Reported measurements

When YbGaZn2O5 (P63/mmc, (1,2)-type) is measured, the unit cell is a = 3.38 Å, c = 21.98 Å.